{"formula": "In (tetragonal, 293 K)", "source": "experimental", "heat capacity [J/(mol K)]": 27.3}